Measured properties

Q: What density has been measured for Ag0.38Pb3.23Sb0.38Te4 (cubic, calculated from X-ray cell)?
A: 7.91 g/cm³.

Q: What density has been measured for K2Cr2O7 (277 K)?
A: 2.69 g/cm³.